Laboratory data

- Cu2BaGeS4 (trigonal, directly measured, not X-ray): density (experimental) 4.32 g/cm³
- AuAgS (petrovskaite, X-ray density): density (experimental) 9.44 g/cm³
- NiAs2 (rammelsbergite): density (experimental) 6.97 g/cm³
- Hg (rhombohedral, 227 K): density (experimental) 14.26 g/cm³
- ZrC (face-centred cubic): density (experimental) 6.62 g/cm³
- Co (Fm-3m, α, Cu type): density (experimental) 8.789 g/cm³
- Tl2SnTe5 (tetragonal, directly measured density): density (experimental) 7.54 g/cm³
- Pb6Ag3Sb11S24 (ramdohrite): density (experimental) 5.59 g/cm³
- XeF6 (monoclinic, 298 K): density (experimental) 3.56 g/cm³
- C (Fd-3m, diamond, 298 K): density (experimental) 3.53 g/cm³
- Ag1.55Cu0.45S (III, tetragonal, 298 K): density (experimental) 6.845 g/cm³
- Fe3Al2(SiO4)3 (Ia-3d, garnet): density (experimental) 4.319 g/cm³